Measured properties

Mn0.72Ga0.28 (I4/mmm, film, D0_22, on Cr (001), 300 K) by measurement -> saturation magnetisation 0.25 T
Fe (annealed) by measurement -> saturation magnetisation 2.2 T
Co0.7Zn0.3Fe2O4 (polycrystal, 393 K) by measurement -> saturation magnetisation 0.34 T
Ni0.26Cu0.16Zn0.58O(Fe2O3)0.985 (Fd-3m, ceramic, spinel, saturation flux density Bs, sintered at 1050 C, density 5.228 g/cm3) by measurement -> saturation magnetisation 0.39 T
Ni0.692Fe0.239Co0.069 (70Ni-23Fe-7Co by weight) by measurement -> saturation magnetisation 1.2 T
MnFe2O4 (jacobsite) by measurement -> saturation magnetisation 0.52 T
Fe0.482Ni0.518 by measurement -> saturation magnetisation 1.6 T
Ni0.744Fe0.214Cr0.042 (75.5Ni-20.7Fe-3.8Cr by weight, slowly cooled) by measurement -> saturation magnetisation 0.8 T
Mn2Sb by measurement -> saturation magnetisation 0.39 T
Ni (extrapolated to 0 K, 0 K) by measurement -> saturation magnetisation 0.66 T
CoFe2O4 (spinel, 293 K) by measurement -> saturation magnetisation 0.5 T
Y0.94Gd1.07Yb0.57La0.42Al0.7Fe4.3O12 (Ia-3d, garnet) by measurement -> saturation magnetisation 0.024 T
Co96Zr4 (amorphous, film) by measurement -> saturation magnetisation 1.6 T
Fe0.562Ni0.438 (45 Permalloy, 45 wt% Ni) by measurement -> saturation magnetisation 1.6 T
Co (extrapolated to 0 K, 0 K) by measurement -> saturation magnetisation 1.8 T
BaZn1.5Fe16.5O27 (W-type hexaferrite, 298 K) by measurement -> saturation magnetisation 0.48 T